YSi (Cmcm, Bf) | measured | melting point 2108 K
Tm2O3 | measured | melting point 2619 K
Na (Im-3m, bcc) | measured | melting point 370.96 K
GdAlO3 (cubic, approximate) | measured | melting point 2255 K
BaTiO3 (perovskite) | measured | melting point 1898 K
Sb (temperature on IPTS-68 scale) | measured | melting point 903.9 K
TaCl5 | measured | melting point 483 K
TiB2 (P6/mmm) | measured | melting point 3500 K
GaAs (F-43m, zincblende, under equilibrium vapour pressure of 15 atm) | measured | melting point 1523 K
Sn (freezing point, IPTS-68 assigned value) | measured | melting point 505.12 K
Si | measured | melting point 1694 K
W (marked uncertain) | measured | melting point 3683 K
U3Si2 (tetragonal) | measured | melting point 1939 K
LiNO3 (trigonal) | measured | melting point 526.2 K
ICl (P21/c, α) | measured | melting point 300.53 K
W2C (hexagonal, approximate, congruent) | measured | melting point 3050 K
EuCl3 | measured | melting point 891 K
Bi (rhombohedral) | measured | melting point 544.4 K
Cs2MoO4 | measured | melting point 1220 K
Al (commercial purity, 99.7% Al) | measured | melting point 933 K
W (IPTS-68 scale) | measured | melting point 3660 K
AgInTe2 | measured | melting point 960 K
GeBr4 | measured | melting point 299.3 K
YbCl3 (γ) | measured | melting point 1127 K
W (polycrystal, forged or extruded) | measured | melting point 3683 K
Sn (I) | measured | melting point 505.05 K
H2 (solid) | measured | melting point 13.98 K
HfO2 | measured | melting point 3144 K
LiBO2 | measured | melting point 1113 K
Pu | measured | melting point 912.7 K
Dy (β) | measured | melting point 1682 K
Cs2O (R-3m, anti-CdCl2 structure) | measured | melting point 763 K